[measured] Cu0.983Au0.017 (alloy, composition converted from wt%, 100 K): resistivity = 1.21 μΩ cm
[measured] Li0.9995Mg0.0005 (295 K): resistivity = 9.58 μΩ cm
[measured] Ni0.83Fe0.17 (77 K): resistivity = 5.35 μΩ cm
[measured] TaN (hexagonal): resistivity = 180 μΩ cm
[measured] Zr: resistivity = 45 μΩ cm
[measured] Cu (conductivity, high purity, approximate, 300 K): resistivity = 1.67 μΩ cm
[measured] Cu0.48Ni0.51Fe0.01 (300 K): resistivity = 48 μΩ cm
[measured] Hf (hexagonal, in the basal plane, 273 K): resistivity = 32 μΩ cm
[measured] Cs (residual resistivity subtracted, 295 K): resistivity = 20 μΩ cm
[measured] Hg (polycrystal, rhombohedral, 100 K): resistivity = 7.89 μΩ cm
[measured] Pr (α, dhcp, 298 K): resistivity = 70 μΩ cm
[measured] Ni0.76Al0.24 (1000 K): resistivity = 84.24 μΩ cm
[measured] W (listed as dc conductivity, 298 K): resistivity = 5.46 μΩ cm
[measured] C (graphite, in the basal plane, 298 K): resistivity = 40 μΩ cm
[measured] Fe (electrical conductivity, high purity, 293 K): resistivity = 9.71 μΩ cm
[measured] Cr (298 K): resistivity = 12.6 μΩ cm
[measured] Pd (Fm-3m, A1, 273 K): resistivity = 10.88 μΩ cm
[measured] HfB2 (1300 K): resistivity = 45.8 μΩ cm
[measured] Mo (1273 K): resistivity = 32 μΩ cm
[measured] Co2Si (film, approximate, sintered at 300-500 C): resistivity = 70 μΩ cm
[measured] UN (298 K): resistivity = 149 μΩ cm
[measured] Cs (polycrystal, 78.2 K): resistivity = 4.5 μΩ cm
[measured] V (293 K): resistivity = 19.6 μΩ cm
[measured] Co (293 K): resistivity = 6.24 μΩ cm
[measured] Pr (residual resistivity subtracted, 80 K): resistivity = 23 μΩ cm
[measured] Bi: resistivity = 114.8 μΩ cm
[measured] TaSi2: resistivity = 46 μΩ cm
[measured] Ca (fcc, 298 K): resistivity = 3.91 μΩ cm
[measured] Zr: resistivity = 44.1 μΩ cm
[measured] Zn57Mg34Er9 (icosahedral quasicrystal, electrical conductivity, 298 K): resistivity = 162.1 μΩ cm
[measured] Zn (conductivity, at zero frequency, 298 K): resistivity = 5.99 μΩ cm
[measured] Bi (rhombohedral, along c, 273 K): resistivity = 127 μΩ cm